| compound | unit cell, experimental |
|---|---|
| YbC2 (I4/mmm, tetragonal CaC2 type) | a = 3.64 Å, c = 6.11 Å |
| LiZn (Fd-3m, NaTl type (B32)) | a = 6.22 Å |
| NbC (precipitate in Fe-Ga-Al alloy) | a = 4.46 Å |
| TiO2 (I41/amd, film, anatase, on TiN deposited at 420 C) | a = 3.78 Å, c = 9.52 Å |
| K2SrCo(NO2)6 (J2_1 or related type) | a = 10.25 Å |
| CdS (cubic, 300 K) | a = 5.83 Å |
| Na7Pa6F31 (R-3, rhombohedral, hexagonal axes) | a = 14.81 Å, c = 9.85 Å |
| Lu (hexagonal) | a = 3.51 Å, c = 5.56 Å |